Reported measurements

When Bi0.86Sm0.14FeO3 (film, film on SrTiO3, near rhombohedral-orthorhombic phase boundary, highest value) is measured, the piezoelectric coefficient d33 is 110 pC/N.
When Al0.6Sc0.4N (typical value) is measured, the piezoelectric coefficient d33 is 30 pC/N.
Researchers measured K0.582Na0.388Li0.03Nb0.8Ta0.2O3 (ceramic, poled, sintered 1120 C 2 h) and found that its piezoelectric coefficient d33 is 198 pC/N.
Researchers measured ((K0.5Na0.5)0.98Ag0.02(Nb0.96Sb0.04)O3)0.97((Bi0.5Na0.5)ZrO3)0.03 (ceramic, 001-textured, F001 98%) and found that its piezoelectric coefficient d33 is 550 pC/N.
Researchers measured Bi0.81Pb0.19Fe0.66Zn0.075Ti0.265O3 (ceramic, perovskite, poled, fine-grained (submicron), 298 K) and found that its piezoelectric coefficient d33 is 24 pC/N.
Researchers measured Pb(Zn0.33333Nb0.66667)0.955Ti0.045O3 (298 K) and found that its piezoelectric coefficient d33 is 2000 pC/N.
Researchers measured K0.4596Na0.4979Bi0.02125Ag0.02125Nb0.909625Sb0.047875Zr0.0425O3 (ceramic, approximate, poled, at phase boundary) and found that its piezoelectric coefficient d33 is 490 pC/N.
Researchers measured BaTiO3 (ceramic, nominal value, poled ceramic, 298 K) and found that its piezoelectric coefficient d33 is 190 pC/N.
Researchers measured PbTiO3 (tetragonal (4mm)) and found that its piezoelectric coefficient d33 is 117 pC/N.
Researchers measured K0.5Na0.5NbO3 (ceramic, 298 K) and found that its piezoelectric coefficient d33 is 80 pC/N.
When ZnO ((0001) face, bulk material) is measured, the piezoelectric coefficient d33 is 9.9 pC/N.
When CsPbBr3 (film, after poling) is measured, the piezoelectric coefficient d33 is 40 pC/N.